Laboratory data

Measurements on InN (P63mc, film, wurtzite, N-polar c-plane film on GaN, in-plane strain -23.18e-4) yield a unit cell of a = 3.53 Å, c = 5.708 Å.
Measurements on SrBi2Ta1.85W0.15O9 (ceramic, sintered at 1200 C) yield a unit cell of a = 5.525 Å, b = 5.505 Å, c = 25.057 Å.
Measurements on Pr (P63/mmc, dhcp, 298 K) yield a unit cell of a = 3.671 Å, c = 11.831 Å.
Measurements on CaUF6 (LaF3 type) yield a unit cell of a = 6.928 Å, c = 7.127 Å.